Experimental results

Measurements on Ca2Mg5Si8O22(OH)2 (at 589 nm, tremolite, middle principal value) yield a refractive index of 1.622.

By experiment, one obtains for MgF2 (at 7500 nm, along c) a refractive index of 1.3.

Measurements on Ge (8-12 um infrared band) yield a refractive index of 4.

Measurements on BeO (at 589 nm, along c) yield a refractive index of 1.732.

Measurements on BeAl2O4 (at 589 nm, chrysoberyl, single listed value) yield a refractive index of 1.75.

By experiment, one obtains for Ge (at 1907.5 nm) a refractive index of 4.1.

By experiment, one obtains for HgS (at 5300 nm, in the basal plane, 293 K) a refractive index of 2.63.

Measurements on Si3N4 (at 589 nm, β, depends strongly on additives or impurities, least principal value) yield a refractive index of 2.05.